CeMgZn2 is a metal ($E_g$ = 0 eV). MgEr2S4 is known to have a gap of approximately 2.38 eV.